Values from experiment

| formula | linear thermal expansion coefficient [10⁻⁶/K], measured |
|---|---|
| CeN (90 to 700 K) | 30 |